formula & method & melting point [°C] \\
\hline
SeO3 & experiment & 118 \\
ZnCl2(H2O)2.5 & experiment & 12.5 \\